NiO (Fm-3m, rock-salt) by measurement -> Néel temperature 515 K
Fe2Mo3O8 (P63mc) by measurement -> Néel temperature 60 K
NdCrO3 (Cr spin ordering) by measurement -> Néel temperature 219 K
Cr0.9761V0.0239 by measurement -> Néel temperature 135 K
UNi2Si2 (I4/mmm, ThCr2Si2 type, onset of incommensurate phase, further magnetic transitions at 103 K and 53 K) by measurement -> Néel temperature 124 K
DyCoO3 by measurement -> Néel temperature 3.6 K
MnIn0.4Cr1.6S4 (Fd-3m, spinel) by measurement -> Néel temperature 18 K
Mn3Rh (Pm-3m, L1_2 (Cu3Au type), ordered) by measurement -> Néel temperature 841 K
Nd(OH)3 (P63/m) by measurement -> Néel temperature 0.27 K
U3Rh4Ge13 by measurement -> Néel temperature 22 K
Mn0.65Zn0.35F2 (approximate, in applied field of 5 T) by measurement -> Néel temperature 40 K
CrTiNdO5 (Pbam, powder) by measurement -> Néel temperature 20 K
NdRu2Si2 (onset of sine-modulated order; ferromagnetic below 10 K) by measurement -> Néel temperature 26 K
YBa2Cu3O6 by measurement -> Néel temperature 420 K
La1.5Ca0.5Co0.97Mn0.03O4 (nominal composition) by measurement -> Néel temperature 50 K
YFe0.25Cr0.75O3 (powder, orthorhombic, at 50 Oe) by measurement -> Néel temperature 174 K
SmRhPb (P-62m, ZrNiAl type, upper of two successive transitions) by measurement -> Néel temperature 12 K
HoVO3 (distorted perovskite, ordering of Ho sublattice) by measurement -> Néel temperature 8.8 K
CuO (C2/c, tenorite, onset of incommensurate spiral order; collinear commensurate below 213 K) by measurement -> Néel temperature 230 K
Ta2Co4O9 by measurement -> Néel temperature 21 K
LiCu2O2 (Pnma, upper of two successive magnetic transitions) by measurement -> Néel temperature 24 K
Ni2MnAl (Pm-3m, B2, as-quenched, approximate value) by measurement -> Néel temperature 300 K
Ho0.98Dy0.02 (onset of helical order) by measurement -> Néel temperature 133 K
VSe0.90 (approximate) by measurement -> Néel temperature 300 K
FeBO3 (R-3c, calcite type, canted antiferromagnet (weak ferromagnet), listed as Tc) by measurement -> Néel temperature 348 K
Cr2BeO4 (Pnma, olivine type, cycloidal spin order) by measurement -> Néel temperature 28 K
YCrO3 by measurement -> Néel temperature 141 K
Ni(IO3)2(H2O)2 (Pbca, β) by measurement -> Néel temperature 3.1 K
CoCl2(H2O)2 (C2/m, monoclinic) by measurement -> Néel temperature 18 K
TmCo4B4 by measurement -> Néel temperature 0.17 K
NpBe13 (Fm-3c, NaZn13 type) by measurement -> Néel temperature 3.4 K
Fe6W6C (Fd-3m, polycrystal, Ni6Mo6C type, susceptibility cusp) by measurement -> Néel temperature 20 K